Na (Im-3m, bcc, extrapolated to 4.2 K from 78-195 K data, 4.2 K) | experimental | elastic constant C11 8.53 GPa
C (Fd-3m, diamond) | experimental | elastic constant C11 1100 GPa
CdTe (300 K) | experimental | elastic constant C11 53.5 GPa
Tl (P63/mmc, hcp, 300 K) | experimental | elastic constant C11 40.8 GPa
HgTe | experimental | elastic constant C11 53.6 GPa
TaC (Fm-3m, B1) | experimental | elastic constant C11 595 GPa
Mg1.7Fe0.22H0.16SiO4 (ringwoodite (γ, spinel), hydrous, about 1 wt.% H2O, 298 K) | experimental | elastic constant C11 298 GPa
Cu0.72Zn0.28 (α, 72% Cu) | experimental | elastic constant C11 147 GPa
KAl3Si3O10(OH)2 (muscovite mica) | experimental | elastic constant C11 178 GPa
LiF (293 K) | experimental | elastic constant C11 112 GPa
InSb (cubic, adiabatic, 298 K) | experimental | elastic constant C11 67 GPa
Mg (P63/mmc, Mg type (hcp)) | experimental | elastic constant C11 59.3 GPa